Reported measurements

formula, source, standard entropy [J/(mol K)]
Dy (298 K), measured, 74.8
PtI2 (298.15 K), measured, 160
"Al2O3 (R-3c, corundum, 298.15 K)", measured, 50.95
K2S2O7 (298 K), measured, 255
"Cs2U4O12 (α, 298.15 K)", measured, 526.4
VO (298.15 K), measured, 39.1
"HOSiO3Al2(OH)3 (imogolite, 298.15 K)", measured, 173.1
Au2O3 (298 K), measured, 125
CuSO4(H2O)5 (triclinic), measured, 301
"CaAl2Si2O8 (anorthite, adjusted for consistency with phase equilibria, 298 K)", measured, 200.19
CuSbSe2 (298 K), measured, 173
Li2O (298 K), measured, 39.2
"Al2O3 (corundum, 298.15 K)", measured, 50
"TiBr3 (trigonal, 298 K)", measured, 176.6
SeCl4 (monoclinic), measured, 184
"Rb2CO3 (monoclinic, 298 K)", measured, 172
"Fe2SiO4 (fayalite, 298 K)", measured, 148
"Ca4Al2(SO4)0.5Cl(OH)12(H2O)6 (AFm, 298 K)", measured, 820
FeWO4 (298 K), measured, 131.8
LuVO3 (298 K), measured, 94.8
NaIO3(H2O) (298 K), measured, 162
Na4SiO4 (298 K), measured, 195.9
NH4Cr(SO4)2(H2O)12 (298 K), measured, 715
Pd, measured, 37
CoSe2 (298.15 K), measured, 97.2
"MgSeO3(H2O)6 (derived from Gibbs energy and enthalpy, 298.15 K)", measured, 328.46
"Ca3(PO4)2 (α, 298 K)", measured, 241
HfCl4 (298.15 K), measured, 190.61
"CoO (cubic, 298 K)", measured, 53
"HgS (hexagonal, 298 K)", measured, 81.6
NaCrO2 (298 K), measured, 83.3
Dy2WO6 (298 K), measured, 218